Laboratory data

KH2PO4 by measurement -> piezoelectric coefficient d36 23 pC/N
HIO3 (α) by measurement -> piezoelectric coefficient d36 28 pC/N